formula & method & size of the valence band offset [eV] \\
\hline
GaP (with ZnS, GaP's edge is higher) & experiment & 0.83 \\
Al2O3 (film, with GaAs, GaAs's edge is higher) & experiment & 3.67 \\
In0.52Al0.48As (type II, about 0 K, with InP, In0.52Al0.48As's edge is higher, 0 K) & experiment & 0.164 \\
Ge (Ge grown on GaAs, with GaAs) & experiment & 0.53 \\
HfO2 (film, (100) face, ALD film on S-passivated n-GaAs, with GaAs, GaAs's edge is higher) & experiment & 2.39 \\
GaAs (with Ga0.51In0.49P, GaAs's edge is higher) & experiment & 0.285 \\
PbTe ((100) face, amorphous Ge on PbTe(100), staggered gaps, with Ge, Ge's edge is higher) & experiment & 0.35 \\
Si (thermal oxide film on silicon, with SiO2, Si's edge is higher) & experiment & 4.7 \\